{"formula": "HfC (fcc metal sublattice, 298 K)", "source": "measured", "formation enthalpy [kJ/mol]": -208}
{"formula": "KAlSi3O8 (microcline, 298 K)", "source": "measured", "formation enthalpy [kJ/mol]": -3800}
{"formula": "NH4IO3 (298 K)", "source": "measured", "formation enthalpy [kJ/mol]": -386}
{"formula": "USb (298.15 K)", "source": "measured", "formation enthalpy [kJ/mol]": -139}
{"formula": "RbClO3 (298 K)", "source": "measured", "formation enthalpy [kJ/mol]": -392}
{"formula": "Eu2O3 (298 K)", "source": "measured", "formation enthalpy [kJ/mol]": -1650}
{"formula": "Mn2SiO4 (tephroite, 298.15 K)", "source": "measured", "formation enthalpy [kJ/mol]": -1730}
{"formula": "CuO (298 K)", "source": "measured", "formation enthalpy [kJ/mol]": -157}
{"formula": "TiB2 (hexagonal)", "source": "measured", "formation enthalpy [kJ/mol]": -305}